Values from experiment

Experiment gives Sr2Bi4Ti5O18 (Aea2, ceramic, five-layer Aurivillius, orthorhombic (pseudo-tetragonal)) a ferroelectric Curie temperature of 285 °C.